CaMgSiO4 (monticellite) | experimental | unit cell a = 4.82 Å, b = 11.1 Å, c = 6.37 Å
Ag2CdSnSe4 (orthorhombic) | experimental | unit cell a = 4.262 Å